Measured properties

- Ge (amorphous, hydrogenated a-Ge:H, approximate, 298 K): density (lab-measured) 5.1 g/cm³
- CoTiO3 (rhombohedral, 298 K): density (lab-measured) 5 g/cm³
- Cu (573 K): density (lab-measured) 8.8 g/cm³
- Na2ZrSi3O9(H2O)3 (R32, hilairite, measured specific gravity): density (lab-measured) 2.7 g/cm³
- Ru (hcp, 293 K): density (lab-measured) 12 g/cm³
- KO2 (tetragonal, 298 K): density (lab-measured) 2.1 g/cm³
- CrB2 (P6/mmm, AlB2 type, X-ray density): density (lab-measured) 5.2 g/cm³
- NiSbS (P213, ullmannite): density (lab-measured) 6.8 g/cm³